Values from experiment

When CuHo3GeS7 (hexagonal) is measured, the unit cell is a = 9.787 Å, c = 5.761 Å.

Researchers measured SiC (wurtzite, six-layer hexagonal cell, 300 K) and found that its unit cell is a = 3.086 Å.

Researchers measured PH4I (P4/nmm, tetragonal) and found that its unit cell is a = 6.35 Å, c = 4.63 Å.

Researchers measured Ca2Mg5Si8O22(OH)2 (tremolite) and found that its unit cell is a = 9.818 Å, b = 18.047 Å, c = 5.275 Å.

Researchers measured PbSe (Fm-3m, NaCl type) and found that its unit cell is a = 6.126 Å.

Researchers measured CsTb2Fe4As4O2 (I4/mmm, 12442 type) and found that its unit cell is a = 3.895 Å, c = 31.982 Å.

When TiO2 (brookite) is measured, the unit cell is a = 5.455 Å, b = 9.181 Å.

Researchers measured Mn3Zn2O8 (ordered spinel) and found that its unit cell is a = 8.22 Å.

Researchers measured AuTm (Pm-3m, CsCl type, 298 K) and found that its unit cell is a = 3.516 Å.

Researchers measured Fe2.9GeTe2 (hexagonal, 298 K) and found that its unit cell is a = 4.005 Å, c = 16.376 Å.

Researchers measured KFe2(PO4)2(OH)(H2O)3 (leucophosphite, P21/n setting) and found that its unit cell is a = 9.782 Å, b = 9.658 Å, c = 9.751 Å.

Researchers measured PuNi2 (Fd-3m, MgCu2 type) and found that its unit cell is a = 7.141 Å.

When NpO2 (cubic) is measured, the unit cell is a = 5.425 Å.

Researchers measured TiRh3 and found that its unit cell is a = 3.821 Å.

When Al65Cu15Rh20 (decagonal quasicrystal, rounded period along tenfold axis, along c) is measured, the unit cell is c = 4 Å.

When As (arsenolamprite, synthetic) is measured, the unit cell is a = 3.63 Å, b = 4.45 Å, c = 10.96 Å.

Researchers measured RbTiOPO4 and found that its unit cell is c = 10.563 Å.

When BaCO3 (orthorhombic) is measured, the unit cell is a = 8.835 Å.

Researchers measured BaCd (Pm-3m, CsCl type) and found that its unit cell is a = 4.215 Å.

Researchers measured V2O5 (orthorhombic) and found that its unit cell is a = 11.51 Å, b = 3.56 Å, c = 4.37 Å.

When Pu (Im-3m, ε, from linear fit to measured data, 749 K) is measured, the unit cell is a = 3.634 Å.

Researchers measured Pu (γ, orthorhombic) and found that its unit cell is a = 3.159 Å, b = 5.768 Å, c = 10.162 Å.

Researchers measured Ca3SiO4Cl2 and found that its unit cell is a = 9.79 Å, b = 6.76 Å.

When Mn (γ (fcc)) is measured, the unit cell is a = 3.87 Å.